Laboratory data

Ca2SiO4 (Pnnm, at 589 nm, β, greatest principal value) | measured | refractive index 1.7
Ca4Mg(AsO3OH)2(AsO4)2(H2O)11 (P-1, at 589 nm, picropharmacolite, greatest principal value) | measured | refractive index 1.6
Al (at 364.7 nm) | measured | refractive index 0.4
CaSiO3 (at 589 nm, wollastonite-Tc, greatest principal value) | measured | refractive index 1.6
K2SeO4 (Pnma, at 589 nm, H1_6 type, greatest principal value) | measured | refractive index 1.5
ZrSiO4 (I41/amd, at 589 nm, zircon, high and medium property gem zircon, in the basal plane) | measured | refractive index 1.9
CdTe (at 10600 nm) | measured | refractive index 2.6
Al2O3 (R-3c, at 400 nm, sapphire, in the basal plane) | measured | refractive index 1.8
(ZrO2)0.9(Y2O3)0.1 (at 589 nm, cubic) | measured | refractive index 2.2
KAuBr4 (at 589 nm, middle principal value) | measured | refractive index 2.2
LiAlSi4O10 (at 589 nm, petalite, middle principal value) | measured | refractive index 1.5
W (at 484 nm, 298 K) | measured | refractive index 3.5
HgS (at 623.9 nm, cinnabar, along c) | measured | refractive index 3.2
GaN (F-43m, at 413 nm, zincblende) | measured | refractive index 2.9
Zn3(PO4)2(H2O)4 (Pnma, at 589 nm, hopeite, Rhodesia, 2V 37 deg, greatest principal value) | measured | refractive index 1.6
CaZrBAl9O18 (P63, at 589 nm, painite, along c) | measured | refractive index 1.8
CaZrSi2O7 (C2, at 589 nm, gittinsite, natural, middle principal value) | measured | refractive index 1.7
Al4(OH)3(PO4)3(H2O)9 (at 589 nm, middle principal value) | measured | refractive index 1.6
AlAs (at 1064 nm, 300 K) | measured | refractive index 2.9
AgCl (at 2000 nm) | measured | refractive index 2
H2O (at 535 nm, ice, in the basal plane) | measured | refractive index 1.3
ZnO (Ga-doped) | measured | refractive index 2
LiTaO3 (at 630 nm, along c, 298 K) | measured | refractive index 2.2
MgSiO3 (at 589 nm, monoclinic) | measured | refractive index 1.7
BaSnSi3O9 (at 589 nm, pabstite, along c) | measured | refractive index 1.7
NaCl (Fm-3m, at 400 nm, rock salt) | measured | refractive index 1.6
KH2AsO4 (at 486.1 nm, in the basal plane) | measured | refractive index 1.6
K2Cd(CN)4 (at 589 nm, 298 K) | measured | refractive index 1.4
Y2O3 (at 500 nm, bulk reference value) | measured | refractive index 2
Ca4Si6O15(OH)2(H2O)3 (at 589 nm, gyrolite, natural mineral, about 2% Al2O3, in the basal plane) | measured | refractive index 1.5
GaSb (at photon energy near the band gap, 300 K) | measured | refractive index 3.8
K2SiF6 (at 589 nm, hieratite, cubic) | measured | refractive index 1.3